Researchers measured Mg2SiO4 (Pnma, olivine, from X-ray cell) and found that its density is 3.227 g/cm³.
When CsV(SO4)2(H2O)12 is measured, the density is 2.03 g/cm³.
Researchers measured Pr (hex) and found that its density is 6.78 g/cm³.
When FeCO3 (R-3c, siderite) is measured, the density is 3.85 g/cm³.
When K4Pb6(PO4)4(SO4)2 (hexagonal, directly measured, not X-ray) is measured, the density is 5.29 g/cm³.
When CaCO3(H2O)6 (C2/c, X-ray density, 153 K) is measured, the density is 1.83 g/cm³.
When NaBrO3 (cubic, X-ray density) is measured, the density is 3.339 g/cm³.
When Cr23C6 (Fm-3m, D8_4, calculated from X-ray cell) is measured, the density is 6.954 g/cm³.